formula, source, unit cell
TmTiO3 (orthorhombic), measured, "a = 5.31 Å, b = 5.65 Å, c = 7.61 Å"
K2PbNi(NO2)6 (cubic), measured, a = 10.58 Å
"CdSm2S4 (I-43d, Th3P4 type)", measured, a = 8.62 Å
CaZn (CrB type), measured, "a = 4.2 Å, b = 11.61 Å, c = 4.44 Å"
"Pb24Ag0.2Sn8.8Sb7.8Fe3.74S55.6 (potosiite, H component subcell of misfit layer structure)", measured, c = 6.26 Å
"CsH2PO4 (monoclinic, paraelectric, standard primitive P2_1/m setting, 298 K)", measured, "a = 7.91 Å, b = 6.38 Å, c = 4.88 Å"
ZnPb(VO4)(OH) (descloizite), measured, "a = 7.58 Å, b = 9.41 Å, c = 6.06 Å"
CdK4(P3O9)2(H2O)2, measured, "a = 9.23 Å, b = 7.6 Å, c = 7.15 Å"
"PSBr3 (Pa-3, cubic)", measured, a = 11.03 Å
PuF3, measured, "a = 7.09 Å, c = 7.25 Å"
Pt15Be (hexagonal), measured, "a = 22.13 Å, c = 27.12 Å"
DyVO3 (orthorhombic), measured, "a = 5.3 Å, b = 5.59 Å, c = 7.59 Å"
Y2O3 (cubic), measured, a = 10.61 Å
"SmFe(CN)6(H2O)4 (orthorhombic, 298 K)", measured, "a = 7.43 Å, b = 12.88 Å, c = 13.73 Å"
Ag2O (cubic), measured, a = 4.74 Å
"Y3Co0.10Fe4.80Si0.10O12 (Ia-3d, garnet)", measured, a = 12.37 Å
"Ni58.9P2.4Sn38.6 (P63/mmc, powder, Ni3Sn2 HT, InNi2 type, composition by microprobe, in multiphase sample)", measured, "a = 4.05 Å, c = 5.15 Å"
"MgZn2 (P63/mmc, MgZn2 type (C14))", measured, "a = 5.22 Å, c = 8.57 Å"
"Nb0.83Ge0.17 (Pm-3n, A15, 83 at% Nb)", measured, a = 5.18 Å
"TbOs4P12 (Im-3, filled skutterudite)", measured, a = 8.06 Å
"Ca5(SiO4)2(SO4) (orthorhombic, axis setting with a = 1018 pm)", measured, c = 6.85 Å
"Fe4.67(SO4)6(OH)2(H2O)20 (powder, ferricopiapite)", measured, "a = 7.39 Å, b = 18.36 Å, c = 7.33 Å"
"Li2MnSnS4 (β, monoclinic)", measured, "a = 6.41 Å, b = 6.85 Å, c = 8.01 Å"
AlOOH (diaspore), measured, "a = 4.4 Å, b = 9.43 Å, c = 2.84 Å"